compound, source, linear thermal expansion coefficient [10⁻⁶/K]
"Al6Si2O13 (ceramic, mullite, 313 to 673 K)", measured, 4.2
"Pu (average over crystal axes, 300 K)", measured, 48.7
"AgGaTe2 (I-42d, powder, chalcopyrite, along a, 667 K)", measured, 16.45
"YBa2Cu3O7 (optimal oxygen content, O7-δ, along c, 293 K)", measured, 18.5
Al2O3 (in the basal plane), measured, 8.3
"BaThO3 (mean coefficient, undoped)", measured, 11.09
"SiC (β, whisker, along fiber axis, 298 K)", measured, 2.5
"La10Si6O27 (ceramic, apatite)", measured, 9.7